Experimental results

composition & method & refractive index \\
\hline
K2SO4 (at 589 nm, middle principal value) & experiment & 1.4947 \\
ZrSiO4 (I41/amd, at 589 nm, zircon, high (undamaged) zircon, in the basal plane) & experiment & 1.92 \\
GaSe (at THz frequencies) & experiment & 3.27 \\
Fe (film, at 486 nm, electrolytically deposited) & experiment & 2.43 \\
CaF2 (Fm-3m, at 589 nm, fluorite, brown natural crystal) & experiment & 1.4346 \\
Na2B4O7(H2O)10 (monoclinic, middle principal value) & experiment & 1.469 \\
Al2O3 (at 589 nm, corundum, along c) & experiment & 1.759 \\
CaSO4(H2O)0.5 (at 589 nm, bassanite, synthetic hemihydrate, in the basal plane) & experiment & 1.558 \\